ZnO (P63mc, film, wurtzite, n-type, spin-coated, annealed at 500 C in O2) | experimental | electron mobility 11 cm²/(V s)
Si (relatively pure material, 300 K) | experimental | electron mobility 1500 cm²/(V s)